Measured properties

composition, source, formation enthalpy [kJ/mol]
CuTl4Te3 (298 K), lab-measured, -203.8
POBr3 (298 K), lab-measured, -447.3
"Al0.1Fe0.9 (α, 298 K)", lab-measured, -5.77
"CaCO3 (aragonite, 298 K)", lab-measured, -1206.4
"Mg3Bi2 (P-3m1, La2O3 type (D5_2), 298 K)", lab-measured, -155
AlCl3(H2O)6 (298 K), lab-measured, -2680
CoS2 (cubic), lab-measured, -134
"KAlSi3O8 (microcline, 298 K)", lab-measured, -3968.1
FeSi2, lab-measured, -81.9
BaS (298 K), lab-measured, -428.9
Sr5U3O14 (298.15 K), lab-measured, -7248.6
Ca(H2PO4)2(H2O) (298 K), lab-measured, -3422.5